Table 2. Band gap of some solids
Material	Eg (eV)
NaLa(WO₄)₂	4.07
W₂Zr	0